Values from experiment

[measured] GaN (hexagonal, point group 6mm, in the basal plane): static permittivity = 9.5